Q: What Curie temperature has been measured for Fe0.657Mn0.094Al0.249 (Fm-3m, DO3, ordered alloy)?
A: 440 K.

Q: What Curie temperature has been measured for La0.5Ca0.5MnO3 (paramagnetic to ferromagnetic, antiferromagnetic at lower temperature)?
A: 225 K.

Task: give the experimental result for La0.7Sr0.3MnO3.
Answer: Curie temperature 378 K

Task: give the experimental result for Eu3S4.
Answer: Curie temperature 4.25 K

Task: give the experimental result for TmMn2.
Answer: Curie temperature 12 K

Task: give the experimental result for La0.8K0.2SrMn2O5 (Pnma, ceramic, brownmillerite, orthorhombic Pnma, oxygen content 5+delta).
Answer: Curie temperature 354 K

Q: What Curie temperature has been measured for EuRu4P12 (Im-3, filled skutterudite)?
A: 17.8 K.

Task: give the experimental result for K0.05MoO2 (P21/c, monoclinic MoO2 type, oxygen-deficient, nominal K content, weak ferromagnetism).
Answer: Curie temperature 70 K